In the laboratory, MgS shows a cohesive energy of 4 eV per atom.